Reported measurements

composition	shear modulus (lab-measured) [GPa]
SiO2 (quartz, isotropic aggregate value)	44
SiO2 (amorphous, vitreous silica, 298 K)	30
CdS (greenockite, isotropic average, 298 K)	17
H2O (ice, hexagonal, Voigt-Reuss-Hill average, 270 K)	3.4